| formula | activation energy of diffusion [eV], experimental |
|---|---|
| SiC (P63mc, 6H, for Al, 1973 to 2273 K) | 4.9 |
| ZnS (for Mn) | 1.04 |
| Si (interstitial diffusion, intrinsic Si, for Fe, 303 to 1473 K) | 0.68 |
| SiO2 (amorphous, vitreous silica, diffusing as H2 molecules, for H) | 0.3385 |
| ScH1.8 (for H, 663 to 1053 K) | 0.73 |
| As33S67 (amorphous, film, thermal dissolution of Ag layer, reacted Ag-As-S layer growth, first stage, for Ag, 385.65 to 435.65 K) | 1.3 |
| Ge (surface P concentration below intrinsic carrier density, for P, 873 to 1023 K) | 3.1 |
| InSb (average D at lower concentration, for Zn) | 0.86 |